Laboratory data

formula & method & pressure derivative of the bulk modulus \\
\hline
LiH (adiabatic, 298 K) & experiment & 3.8 \\
RbCl (Fm-3m, rock salt, isothermal, 298 K) & experiment & 5.39 \\
NaBr & experiment & 4.43 \\
NaBr (298 K) & experiment & 5 \\
CaSiO3 (perovskite) & experiment & 3.9 \\
Pt (isothermal, fitted with high-temperature data, 300 K) & experiment & 4.8 \\
Al & experiment & 4.74 \\
Au (300 K) & experiment & 6.3 \\
Pb (298 K) & experiment & 5.1 \\
S & experiment & 6 \\
(Mg0.85Fe0.11)2SiH0.16O4 (Fd-3m, ringwoodite, adiabatic modulus, hydrous, 298 K) & experiment & 5.3 \\
FeH (298 K) & experiment & 5.31 \\